Reported measurements

Si (Fd-3m, diamond, 300 K) by measurement -> electronic permittivity 11.6
InN (P63mc, wurtzite, 300 K) by measurement -> electronic permittivity 8.4
ZnS by measurement -> electronic permittivity 5.105
TiO2 (P42/mnm, rutile, from n squared, along c) by measurement -> electronic permittivity 8.4
CuCl by measurement -> electronic permittivity 3.74
SiC (hexagonal, 300 K) by measurement -> electronic permittivity 6.7
In2S3 (β, n-type, 300 K) by measurement -> electronic permittivity 6.5
BeO (from n squared) by measurement -> electronic permittivity 2.9
CuBr (F-43m, zincblende) by measurement -> electronic permittivity 3.71
KCl (Fm-3m, rock-salt, 80 K) by measurement -> electronic permittivity 2.19
SiO2 (amorphous, square of refractive index, 293 K) by measurement -> electronic permittivity 2.13
Se (crystalline, in the basal plane, 298 K) by measurement -> electronic permittivity 8
GaAs (F-43m, zincblende, semi-insulating, 298 K) by measurement -> electronic permittivity 11.1
GaSb (low-frequency limit of interband (electronic) response) by measurement -> electronic permittivity 14.5
Ga0.35In0.65As (polycrystal, 300 K) by measurement -> electronic permittivity 10.85
PbTe (1.2 K) by measurement -> electronic permittivity 32
ZnO (P63mc, wurtzite) by measurement -> electronic permittivity 3.75
BN (hexagonal, in the basal plane, 300 K) by measurement -> electronic permittivity 4.95
KF (square of refractive index) by measurement -> electronic permittivity 1.9
AgCl (at 5 K or lower, 5 K) by measurement -> electronic permittivity 3.97
NaF (Fm-3m, NaCl structure, square of refractive index) by measurement -> electronic permittivity 1.74
InN by measurement -> electronic permittivity 7.96
AlP by measurement -> electronic permittivity 8
CuBr (F-43m, sphalerite) by measurement -> electronic permittivity 4.062
Si (Fd-3m, diamond, 300 K) by measurement -> electronic permittivity 11.7
GaP (300 K) by measurement -> electronic permittivity 8.998
KCl (square of refractive index) by measurement -> electronic permittivity 2.13
Ge (cubic) by measurement -> electronic permittivity 16
PtSb2 (Pa-3, at 16000 nm, pyrite, p-type, at 16 um, 10 K) by measurement -> electronic permittivity 30
ZnTe (F-43m, sphalerite) by measurement -> electronic permittivity 7.28
MnTe2 (ceramic) by measurement -> electronic permittivity 12.5
CsCl (Pm-3m, CsCl structure, 290 K) by measurement -> electronic permittivity 2.63